Values from experiment

## Al2O3 (fibre)
Measured results
melting point: 2040 °C

## TlCl3 (monoclinic)
Measured results
melting point: 155 °C

## Nb3B4 (rhombic)
Measured results
melting point: 2900 °C

## Zn (commercial rolled)
Measured results
melting point: 419 °C

## CdGa2Se4 (congruent)
Measured results
melting point: 980 °C

## P (white α-P4)
Measured results
melting point: 44 °C

## As (α (metallic, rhombohedral), under 28 atm vapour pressure)
Measured results
melting point: 817 °C

## SbFCl4
Measured results
melting point: 83 °C

## P (white (yellow), P4)
Measured results
melting point: 44 °C

## Na3AlF6 (cubic)
Measured results
melting point: 1010 °C

## Fe0.95O
Measured results
melting point: 1370 °C

## YAlO3
Measured results
melting point: 1940 °C

## Sm2SiO5
Measured results
melting point: 1940 °C

## TiAl (incongruent)
Measured results
melting point: 1470 °C

## FeSi2 (tetragonal)
Measured results
melting point: 1220 °C

## Pr(BrO3)3(H2O)9 (hexagonal, hydrate)
Measured results
melting point: 56 °C

## Pu2S3 (approximate)
Measured results
melting point: 1720 °C

## Cl2 (solid)
Measured results
melting point: -102 °C

## Pb (chemical lead, typical value)
Measured results
melting point: 327 °C

## H2O (ice, in air-saturated water at normal pressure)
Measured results
melting point: 0 °C

## Tb
Measured results
melting point: 1350 °C

## ZrN (fcc)
Measured results
melting point: 2980 °C

## Li3CrF6
Measured results
melting point: 852 °C

## Te (gray, hexagonal)
Measured results
melting point: 450 °C